formula	resistivity (experimental) [μΩ cm]
Au (150 K)	1.05
Cu0.805Zn0.195 (polycrystal, 293 K)	5.19
Be (P63/mmc, polycrystal, hcp α, 99.9% pure, 1200 K)	35.7
Pb (473 K)	36.2
Au (273 K)	2.065
Ni (99.95% Ni and Co, 298 K)	6.8
Fe0.011Ni0.989 (1 wt% Fe, 300 K)	8.12
Co (conductivity, between 0 and 25 C)	6.25
Na (100 K)	1.16
Cu (residual resistivity subtracted, 295 K)	1.7
Zn (180 K)	3.65
Sn (electrical conductivity, 273 K)	10
Na (293 K)	5
Re (hcp, along c, 300 K)	17.63
TaC (fcc)	25
ZrC0.75 (298 K)	146